Reported measurements

As measured, Fe (α, for C, 773 K) is found to have a diffusion coefficient of 4.1e-08 cm²/s.
As measured, Ti0.9671Ni0.0329 (Im-3m, β, for Ti, 1184.15 K) is found to have a diffusion coefficient of 2.29e-09 cm²/s.
As measured, Ni (interdiffusion coefficient, Ni-Ti solid solution, for Ti, 1523 K) is found to have a diffusion coefficient of 1.8e-09 cm²/s.
CoS (polycrystal, derived from sulfidation rate constant of growing scale, for Co, 1023 K) was studied experimentally, and its diffusion coefficient equals 2.7e-08 cm²/s.
B (polycrystal, fine crystalline material, low-concentration range, under hydrogen, for Mn, 2308 K) was studied experimentally, and its diffusion coefficient equals 4e-06 cm²/s.
CoO (oxygen pressure 0.21 atm, for Co, 1273 K) was studied experimentally, and its diffusion coefficient equals 2.51e-09 cm²/s.
Pt (14.9 at% Ni initial concentration, for Ni, 1674 K) was studied experimentally, and its diffusion coefficient equals 1.5e-09 cm²/s.
Si (for Sc, 1429 K) was studied experimentally, and its diffusion coefficient equals 5e-13 cm²/s.